Researchers measured Co0.25TiS2 (monoclinic) and found that its unit cell is a = 11.78 Å.

When UPtIn (P-62m, Fe2P type, along c) is measured, the unit cell is c = 4.06 Å.

Researchers measured BiFe0.95Zr0.05O3 (R3c, ceramic, R3c distorted perovskite, hexagonal axes, 298 K) and found that its unit cell is a = 5.58 Å, c = 13.87 Å.

Researchers measured Ti (Im-3m, bcc, 1670 K) and found that its unit cell is a = 3.33 Å.

When HfCuGe (orthorhombic, Pbnm setting) is measured, the unit cell is a = 7.38 Å, b = 6.48 Å, c = 3.96 Å.

Researchers measured SrVO2.84 (polycrystal, perovskite (n=∞)) and found that its unit cell is a = 3.85 Å.

Researchers measured Hf (Im-3m, bcc, 2273 K) and found that its unit cell is a = 3.61 Å.

Researchers measured Ba2CuF6 and found that its unit cell is a = 4.16 Å, b = 4.16 Å, c = 15.85 Å.

When NaMo4O6 (P4/mbm) is measured, the unit cell is a = 9.56 Å, c = 2.86 Å.

When Ni10P3Sn5 (Ni10P3Sn5 type, triclinic, in Ni-P-Sn sample annealed at 200 °C) is measured, the unit cell is a = 6.46 Å.

Researchers measured Al2PO4(OH)3 (augelite) and found that its unit cell is a = 13.13 Å.

Researchers measured Cu2FeSn (Fm-3m, Cu2AlMn type (L21), high-temperature phase) and found that its unit cell is a = 5.93 Å.

When KAlSi3O8 (orthoclase, natural, Or90Ab8An1) is measured, the unit cell is a = 8.56 Å, b = 13 Å, c = 7.19 Å.

Researchers measured C60 (Fm-3m, fcc, 298 K) and found that its unit cell is a = 14.2 Å.

Researchers measured Nb0.445N0.555 (film, tetragonal, Nb film nitrided in ammonia) and found that its unit cell is a = 6.87 Å, c = 4.3 Å.

Researchers measured Nd2O3 (monoclinic high-temperature modification) and found that its unit cell is a = 14.32 Å, b = 3.68 Å, c = 9.02 Å.

Researchers measured Cu2HgSnS4 (tetragonal) and found that its unit cell is c = 10.89 Å.

When PtI2 (α, cubic) is measured, the unit cell is a = 11.09 Å.

When Fe3Zn10 (Γ, body-centred cubic) is measured, the unit cell is a = 8.97 Å.

Researchers measured PtPo2 (P-3m1, Cd(OH)2 type) and found that its unit cell is a = 4.1 Å, c = 5.61 Å.

Researchers measured NaHo4(GeO4)2O2(OH) and found that its unit cell is a = 6.75 Å, b = 21.67 Å, c = 6.91 Å.

Researchers measured YBa2Cu3O7 and found that its unit cell is c = 11.65 Å.

When Zr(PO3)4 (monoclinic Cc) is measured, the unit cell is a = 13.49 Å, b = 28.8 Å, c = 8.66 Å.

Researchers measured KAl2(AlSi3O10)(OH)2 (muscovite-1M) and found that its unit cell is a = 5.21 Å, b = 8.99 Å, c = 10.28 Å.

When Cd (hcp) is measured, the unit cell is a = 2.98 Å, c = 5.62 Å.

Researchers measured Al(UO2)2(PO4)2(OH)(H2O)8 (threadgoldite, monoclinic) and found that its unit cell is b = 9.85 Å.

Researchers measured K2Pd(NO3)4 and found that its unit cell is a = 7.94 Å, b = 15.47 Å, c = 9.45 Å.

When Ce3B2N4 (orthorhombic) is measured, the unit cell is b = 6.32 Å.

Researchers measured KNb4O6 (P4/mmm) and found that its unit cell is a = 4.14 Å, c = 8.25 Å.

When NaF (Fm-3m, rocksalt) is measured, the unit cell is a = 4.62 Å.

When Rh0.644Ru0.356 (α, annealed at 1400 °C, coexisting with ε phase) is measured, the unit cell is a = 3.81 Å.

Researchers measured Pb2V2O7 (chervetite, P21/a setting) and found that its unit cell is a = 13.47 Å.